Measured properties

## (ZrO2)0.861(MgO)0.139 (Fm-3m, cubic, 298 K)
Measured results
heat capacity: 54 J/(mol K)

## AlF3 (298 K)
Measured results
heat capacity: 75.1 J/(mol K)

## Pd (Fm-3m, fcc)
Measured results
heat capacity: 26.18 J/(mol K)

## KCl
Measured results
heat capacity: 51.7 J/(mol K)